## Pd(PO3)2
Measured results
unit cell: a = 4.233 Å, b = 4.571 Å, c = 12.472 Å

## CoSb2 (orthorhombic)
Measured results
unit cell: c = 6.42 Å

## Ag2S (acanthite, monoclinic)
Measured results
unit cell: a = 4.23 Å, b = 6.91 Å, c = 7.87 Å

## ZnI2 (R-3m, CdCl2 type)
Measured results
unit cell: a = 4.25 Å, c = 21.5 Å

## Fe (298 K)
Measured results
unit cell: a = 2.87 Å

## W2Ga5 (tetragonal Hg5Mn2-type, high-pressure synthesised phase)
Measured results
unit cell: a = 8.948 Å, c = 2.674 Å

## In2S3 (low-temperature f.c.c., γ'-Al2O3 type)
Measured results
unit cell: a = 5.37 Å

## KNO3 (niter (aragonite type), 299 K)
Measured results
unit cell: a = 6.431 Å, b = 9.164 Å, c = 5.414 Å

## CeFeGe3 (I4mm, BaNiSn3 type)
Measured results
unit cell: a = 4.337 Å

## Ag2CdSnS4 (orthorhombic)
Measured results
unit cell: b = 7.022 Å

## BaYb0.5Nb0.5O3 (Pm-3m, cubic perovskite)
Measured results
unit cell: a = 4.192 Å

## SmFe8Co2Si2 (I4/mmm, ThMn12 type)
Measured results
unit cell: a = 8.447 Å, c = 4.742 Å

## Eu2(SO4)3(H2O)8 (monoclinic)
Measured results
unit cell: a = 18.25 Å, b = 6.74 Å, c = 13.49 Å

## FeOF (P42/mnm, rutile)
Measured results
unit cell: a = 4.654 Å

## Sr0.95NbO3 (cubic perovskite)
Measured results
unit cell: a = 4.016 Å

## Pd2Tl (C23)
Measured results
unit cell: a = 5.719 Å, b = 4.228 Å, c = 8.363 Å

## CoP (MnP type, Pbnm setting)
Measured results
unit cell: a = 5.588 Å, b = 5.066 Å, c = 3.274 Å

## GeSb2Te4 (stable, layered, 873 K)
Measured results
unit cell: c = 41.686 Å

## CePr2S4 (I-43d, Th3P4 type)
Measured results
unit cell: a = 8.57 Å

## Ga0.96Mn0.04As (film, as-grown MBE, As2/Ga flux ratio 5, with As antisites and Mn interstitials)
Measured results
unit cell: a = 5.663 Å

## OsAsTe (arsenopyrite type, 298 K)
Measured results
unit cell: b = 6.31 Å

## KF(HF)3 (R-3c, 173 K)
Measured results
unit cell: a = 7.458 Å, c = 11.818 Å

## Eu2O3
Measured results
unit cell: a = 10.87 Å

## HgAl2Te4 (defect chalcopyrite, structure assignment uncertain, 298 K)
Measured results
unit cell: a = 6.004 Å, c = 12.11 Å